Researchers measured Al8Cr5 (R3m, γ, quenched from 1215 C) and found that its density is 4.2 g/cm³.
When CaMgSi2O6 (clinopyroxene, 298 K) is measured, the density is 3.3 g/cm³.
When NaMnMgSnBe2(OH)(SiO4)3 (Imma, sverigeite) is measured, the density is 3.6 g/cm³.
When HoSBr (Pmmn, FeOCl type) is measured, the density is 5.3 g/cm³.
When Lu2O3 is measured, the density is 9.4 g/cm³.
When BaF2 is measured, the density is 4.9 g/cm³.
Researchers measured MnWO4 (huebnerite) and found that its density is 7.2 g/cm³.
When NH4H2PO4 (tetragonal, point group -42m, 293 K) is measured, the density is 1.8 g/cm³.
When Na2Al2Si3O10(H2O)2 (natrolite, specific gravity of mineral) is measured, the density is 2.2 g/cm³.
Researchers measured U4O9 and found that its density is 11 g/cm³.
When NH4HCO3 (Pccn, teschemacherite, specific gravity) is measured, the density is 1.6 g/cm³.
Researchers measured KY(WO4)2 and found that its density is 6.6 g/cm³.
Researchers measured Cr (film, sputtered) and found that its density is 7.2 g/cm³.
Researchers measured SiO2 (amorphous, fused silica, fiber) and found that its density is 2.2 g/cm³.
Researchers measured Ho (given as specific gravity) and found that its density is 8.8 g/cm³.
When Mn (298 K) is measured, the density is 7.4 g/cm³.